Reported measurements

As measured, La2Hf2O7 (Fd-3m, pyrochlore) is found to have a density of 7.84 g/cm³.